The energy gap of HfZn₂ is 0 eV, as it is metallic.

ZnGa₂Se₄'s energy gap is 2.2 eV.